formula & method & melting point [°C] \\
\hline
Cs3Yb(SO4)3 (R3c, rhombohedral, incongruent) & experiment & 961 \\
Nd (β, bcc) & experiment & 1024 \\